Measured properties

Q: What Vickers hardness has been measured for Ce (as cast)?
A: 31 kgf/mm².

Task: give the experimental result for CaAl4O7 (monoclinic).
Answer: Vickers hardness 1100 kgf/mm²